Experimental results

| composition | density [g/cm³], experimental |
|---|---|
| Ge33As12Se55 (amorphous) | 4.43 |
| PCl5 (P4/n, tetragonal) | 2.12 |
| CaWO4 (I41/a, scheelite) | 6 |
| BiVO4 (I41/amd, dreyerite) | 6.25 |
| Al2O3 (ceramic, 99 wt% Al2O3 ceramic) | 3.9 |
| Pb (solid at the melting point, 600 K) | 11.01 |
| W (fibre, given as relative density) | 19.3 |
| AuPb2BiTe2S3 (buckhornite, orthorhombic, calculated from X-ray cell) | 8.25 |
| P3N3Cl6 (Pnma, orthorhombic) | 1.98 |
| PbCl2 (Pnma, cotunnite (Pnmb), 299 K) | 5.906 |
| Mg0.6Fe0.4O (magnesiowüstite) | 4.54 |
| MgSO3(H2O)3 (orthorhombic, calculated crystallographic density) | 2.117 |
| CdS (Te-doped) | 4.8 |
| MnGa2S4 (C2/c, α) | 3.6 |
| CaBa(CO3)2 (alstonite, natural, contains 4.25 wt% SrO) | 3.707 |
| Se (gray trigonal, printed as specific gravity) | 4.8 |